Experimental results

NbC (298 K) by measurement -> thermal conductivity 18.44 W/(m K)
PuB2 (P6/mmm, AlB2 type) by measurement -> thermal conductivity 16.7 W/(m K)
Bi2Te2.7Se0.3 (film, nanocrystalline, 60 nm grains, cross-plane, 298 K) by measurement -> thermal conductivity 0.8 W/(m K)
Al (99.99% purity, 273 K) by measurement -> thermal conductivity 239 W/(m K)
Ba8Ga16Sn30 (clathrate-VIII, p-type, 298 K) by measurement -> thermal conductivity 0.7 W/(m K)
Cu (approximate, building-grade material) by measurement -> thermal conductivity 390 W/(m K)
Cr7C3 (298 K) by measurement -> thermal conductivity 15.23 W/(m K)
Bi (bulk) by measurement -> thermal conductivity 8.3 W/(m K)
LiLuF4 (along c, 152 K) by measurement -> thermal conductivity 15.1 W/(m K)
Ni (173 K) by measurement -> thermal conductivity 113 W/(m K)
Ga (orthorhombic, along c, 293 K) by measurement -> thermal conductivity 15.99 W/(m K)
SiO2 (amorphous, 80 K) by measurement -> thermal conductivity 0.5 W/(m K)